Experimental results

## NH4H2AsO4 (298.15 K)
Experimental results
formation enthalpy: -1060 kJ/mol

## ZnSO4 (298 K)
Experimental results
formation enthalpy: -983 kJ/mol

## CuCN
Experimental results
formation enthalpy: 95 kJ/mol

## NH2OH (solid)
Experimental results
formation enthalpy: -114 kJ/mol

## Ca(BrO3)2 (298.15 K)
Experimental results
formation enthalpy: -686 kJ/mol

## NiF2 (298 K)
Experimental results
formation enthalpy: -657 kJ/mol

## In5S6 (298 K)
Experimental results
formation enthalpy: -774 kJ/mol

## SrS
Experimental results
formation enthalpy: -469 kJ/mol

## KMg3AlSi3O10(OH)2 (phlogopite, disordered, 298.15 K)
Experimental results
formation enthalpy: -6230 kJ/mol

## Mg3Al2Si3O12 (pyrope, 298 K)
Experimental results
formation enthalpy: -6280 kJ/mol

## Mg2Al4Si5O18 (cordierite, assessed for consistency with phase equilibria, 298 K)
Experimental results
formation enthalpy: -9160 kJ/mol

## LiOH (298.15 K)
Experimental results
formation enthalpy: -485 kJ/mol

## PH4I (relative to white phosphorus, 298 K)
Experimental results
formation enthalpy: -70 kJ/mol

## NH4MnO4
Experimental results
formation enthalpy: -694 kJ/mol

## Nb2O5 (Ta2O5 type, 298 K)
Experimental results
formation enthalpy: -1900 kJ/mol

## ZrO2
Experimental results
formation enthalpy: -1100 kJ/mol